{"formula": "Si (n-type, neutron-transmutation doped, flux 5e18 cm-2, annealed, Hall)", "source": "measured", "electron mobility [cm²/(V s)]": 1580}
{"formula": "Si (relatively pure, lattice scattering limited, 300 K)", "source": "measured", "electron mobility [cm²/(V s)]": 1500}